Q: What bond length has been measured for HoMn2 (Fd-3m, C15, for Mn-Mn, 298 K)?
A: 2.7 Å.

Q: What bond length has been measured for BaNiNd2O5 (Immm, shorter of two distances, for Ni-O)?
A: 1.9 Å.

Q: What bond length has been measured for TiO2 (rutile, for Ti-O)?
A: 1.9 Å.

Task: give the experimental result for SiO2 (amorphous, vitreous, for Si-O).
Answer: bond length 1.6 Å

Task: give the experimental result for Mg2SiO4 (Fd-3m, ringwoodite, for Si-O).
Answer: bond length 1.7 Å

Q: What bond length has been measured for TiSi2 (between adjacent layers, for Ti-Ti)?
A: 3.2 Å.

Task: give the experimental result for Sm0.75Y0.25S (Fm-3m, rock salt, for Sm-S, 300 K).
Answer: bond length 2.8 Å

Q: What bond length has been measured for NaSmSiO4 (I4/m, tetragonal, I4/m, average over 8-coordinate Sm site, for Sm-O)?
A: 2.5 Å.

Task: give the experimental result for TiO (NaCl type, for Ti-O).
Answer: bond length 2.1 Å

Q: What bond length has been measured for V2O3 (R-3c, corundum, three shorter V-O bonds, for V-O, 298 K)?
A: 2 Å.

Task: give the experimental result for Mn3GaC (polycrystal, cubic antiperovskite, for Mn-Mn, 300 K).
Answer: bond length 2.8 Å

Q: What bond length has been measured for Nd0.8Sr0.2Mn0.7Co0.3O3 (Pnma, powder, orthorhombic perovskite, mixed Mn/Co site to O1, sol-gel sample, for Mn-O)?
A: 2 Å.

Q: What bond length has been measured for V6O11 (mean in octahedron 3 (V5-V6), for V-O)?
A: 2 Å.

Task: give the experimental result for CeNiC2 (Amm2, CeNiC2 type, for C-C).
Answer: bond length 1.4 Å

Q: What bond length has been measured for SrO (Fm-3m, rock-salt, for Sr-O)?
A: 2.6 Å.

Task: give the experimental result for Ca2Mg5Si8O22(OH)2 (tremolite, mean, tetrahedral T2 site, for Si-O).
Answer: bond length 1.6 Å

Q: What bond length has been measured for Fe84P16 (amorphous, for Fe-Fe)?
A: 2.6 Å.

Task: give the experimental result for Zn2GeO4 (R-3, willemite type, shortest of four distances, for Zn-O).
Answer: bond length 1.9 Å

Q: What bond length has been measured for Al5BO9 (mean over Al3 site AlO5 polyhedron, for Al-O, 298 K)?
A: 1.9 Å.

Q: What bond length has been measured for Ce (close-packed hexagonal, for Ce-Ce, 298 K)?
A: 3.6 Å.

Task: give the experimental result for Cs2CuF6 (for Cu-F).
Answer: bond length 1.8 Å

Q: What bond length has been measured for Mo (Im-3m, bcc, for Mo-Mo)?
A: 2.7 Å.

Task: give the experimental result for Rb1.66Cs1.34TbSi5.43Ge0.57O15(H2O) (Pbam, average over Tb1 octahedron, for Tb-O, 293 K).
Answer: bond length 2.3 Å

Q: What bond length has been measured for KH3(SO4)2 (mean S-O to non-hydroxyl oxygen, H2SO4 unit, for S-O)?
A: 1.4 Å.